Ga₂Te₃
Bandgap: 1.1 eV

Ga₄SnSe₇
Bandgap: 2.55 eV